Reported measurements

Pb (Fm-3m, fcc) | experimental | superconducting temperature 7.2 K
ZrNi2Ga (Fm-3m, polycrystal, Heusler) | experimental | superconducting temperature 2.9 K
K3C60 (cubic) | experimental | superconducting temperature 19 K
Tl2Ba2CaCu2O8 (body-centered tetragonal) | experimental | superconducting temperature 110 K
Y2C3 (medium-Tc phase, high-purity sample) | experimental | superconducting temperature 14 K
Zr0.63Rh0.37 (amorphous, as-prepared, not annealed) | experimental | superconducting temperature 2.9 K
Th (α) | experimental | superconducting temperature 1.4 K
RhTe2 | experimental | superconducting temperature 1.5 K
HgBa2Ca2Cu3O8 (with excess oxygen delta, ambient pressure) | experimental | superconducting temperature 133 K
PuCoGa5 (P4/mmm, HoCoGa5 type) | experimental | superconducting temperature 18 K
YFeAsO0.9F0.1 (P4/nmm, ZrCuSiAs type) | experimental | superconducting temperature 10 K
Eu1.85Ce0.15CuO4 (T', approximate onset, optimally doped, slightly oxygen-deficient) | experimental | superconducting temperature 13 K
Zr3Bi (Pm-3n, A15) | experimental | superconducting temperature 3.4 K
YBa2Cu3O7 (nominal O7) | experimental | superconducting temperature 94 K
CuSe2 (Pa-3, pyrite, synthesized under high pressure) | experimental | superconducting temperature 2.4 K
Ag0.29In0.26Pb0.22Bi0.24Te0.78Se0.20 (Fm-3m, NaCl type) | experimental | superconducting temperature 2.5 K